{"formula": "Fe (α, interstitial diffusion, for N, 373 K)", "source": "measured", "diffusion coefficient [cm²/s]": 7.8e-14}
{"formula": "AgBr (average over 0.6-1 mol% Pb2+, for Pb, 473 K)", "source": "measured", "diffusion coefficient [cm²/s]": 1e-08}